- Ni2MnGa0.5Al0.5 (Fm-3m, L2_1, annealed at 673 K, approximate value): Curie temperature (experimental) 380 K
- Tb (hcp): Curie temperature (experimental) 218 K
- Lu2Fe17 (ferromagnetic to helical transition): Curie temperature (experimental) 100 K
- LaCo2P2 (tetragonal): Curie temperature (experimental) 103 K
- Ba3Co2Fe24O41 (Z-type hexaferrite): Curie temperature (experimental) 673 K
- La1.2Sr1.0Ca0.8Mn2O7 (I4/mmm, ceramic, Sr3Ti2O7 type, in 0.1 T field): Curie temperature (experimental) 71 K
- Fe2CrAl (polycrystal, B2): Curie temperature (experimental) 297 K
- UAsSe (P4/nmm, PbFCl type, approximate): Curie temperature (experimental) 110 K
- Ni2.19Mn0.81Ga (coupled magnetic and structural transition): Curie temperature (experimental) 335 K
- La0.7Sr0.3MnO3 (film, grown on SrTiO3): Curie temperature (experimental) 360 K
- (Zr0.7Nb0.3)Fe2 (annealed): Curie temperature (experimental) 382 K
- Ni (fcc): Curie temperature (experimental) 631 K